## Pb (heat of sublimation)
Experimental results
cohesive energy: 48 kcal/mol

## Cs (enthalpy of atomization at 300 K, 300 K)
Experimental results
cohesive energy: 19 kcal/mol

## Tl (heat of sublimation, 298 K)
Experimental results
cohesive energy: 43 kcal/mol

## Ba (enthalpy of atomisation at 298 K, 298 K)
Experimental results
cohesive energy: 44 kcal/mol

## Ba (heat of atomisation)
Experimental results
cohesive energy: 42 kcal/mol

## Pb (enthalpy of atomisation at 298 K, 298 K)
Experimental results
cohesive energy: 46 kcal/mol

## K (standard enthalpy of atomization at 298 K, 298 K)
Experimental results
cohesive energy: 22 kcal/mol

## K (bcc, enthalpy of atomization at 298 K, 298 K)
Experimental results
cohesive energy: 21 kcal/mol

## Si (heat of sublimation at 298 K, 298 K)
Experimental results
cohesive energy: 108 kcal/mol

## Cd (heat of atomization at 300 K, 300 K)
Experimental results
cohesive energy: 27 kcal/mol

## Xe (Fm-3m, fcc, heat of sublimation)
Experimental results
cohesive energy: 3.6 kcal/mol

## MgF2 (atomization enthalpy at 298.15 K, 298.15 K)
Experimental results
cohesive energy: 337 kcal/mol

## KBr
Experimental results
cohesive energy: 139 kcal/mol

## Dy
Experimental results
cohesive energy: 67 kcal/mol

## Xe (solid, corrected to 0 K, 0 K)
Experimental results
cohesive energy: 3.4 kcal/mol

## Xe (ccp, heat of atomization at 300 K or melting point, whichever lower)
Experimental results
cohesive energy: 3.6 kcal/mol

## Ir
Experimental results
cohesive energy: 160 kcal/mol

## C (graphite, heat of sublimation)
Experimental results
cohesive energy: 171 kcal/mol

## Bi (enthalpy of atomization at 300 K, 300 K)
Experimental results
cohesive energy: 50 kcal/mol

## Ti (standard enthalpy of formation of gaseous atoms)
Experimental results
cohesive energy: 113 kcal/mol

## C (standard enthalpy of atomisation)
Experimental results
cohesive energy: 171 kcal/mol

## Na (heat of atomisation from standard state)
Experimental results
cohesive energy: 26 kcal/mol

## LiF (six-coordinate structure)
Experimental results
cohesive energy: 204 kcal/mol